Experiments find that YPO4 (I41/amd, xenotime, natural mineral) has a static permittivity of 8.1.